Cu9Al4 (γ, indentation modulus, assumed Poisson ratio 0.30, diffusion couple layer) | experimental | Young's modulus 186.8 GPa
Si3N4 (ceramic, commercial dense grade Ceralloy 147A, 293 K) | experimental | Young's modulus 285 GPa
Co (polycrystal, annealed, 293 K) | experimental | Young's modulus 211 GPa
Cu (polycrystal, commercially pure C11000, 644 K) | experimental | Young's modulus 94.5 GPa
Al68.7Pd21.7Mn9.6 (icosahedral quasicrystal, 298 K) | experimental | Young's modulus 167 GPa
V (673 K) | experimental | Young's modulus 123 GPa
Al2O3 (alumina) | experimental | Young's modulus 345 GPa
Al2O3 (fiber, along fiber axis) | experimental | Young's modulus 380 GPa